## MnS (green, 298 K)
Experimental results
formation enthalpy: -213.5 kJ/mol

## Gd2O3 (298.15 K)
Experimental results
formation enthalpy: -1826.9 kJ/mol

## LiH (298.15 K)
Experimental results
formation enthalpy: -90.54 kJ/mol

## U3Sn5 (298 K)
Experimental results
formation enthalpy: -217.8 kJ/mol

## WCl4O
Experimental results
formation enthalpy: -721.3 kJ/mol

## Dy2O3 (Ia-3, C-type cubic (bixbyite), 298 K)
Experimental results
formation enthalpy: -1860 kJ/mol

## Ba3N2 (298 K)
Experimental results
formation enthalpy: -368 kJ/mol

## BeCl2 (β, 298 K)
Experimental results
formation enthalpy: -496 kJ/mol

## Sr3N2 (298 K)
Experimental results
formation enthalpy: -385.93 kJ/mol

## PuI3
Experimental results
formation enthalpy: -579.9 kJ/mol

## (NH4)2SO4 (rhombic, 298 K)
Experimental results
formation enthalpy: -1181 kJ/mol

## EuCl2 (298 K)
Experimental results
formation enthalpy: -824 kJ/mol